Task: give the experimental result for ThB4 (P4/mbm, UB4 type).
Answer: unit cell a = 7.25 Å, c = 4.113 Å

Q: What unit cell has been measured for KFe(SO4)2(H2O) (krausite)?
A: a = 7.908 Å, b = 5.152 Å, c = 8.988 Å.

Q: What unit cell has been measured for CsIn(SO4)2(H2O)12 (Pa-3, β-alum)?
A: a = 12.54 Å.

Q: What unit cell has been measured for HfSSe (P-3m1, CdI2 type)?
A: a = 3.682 Å.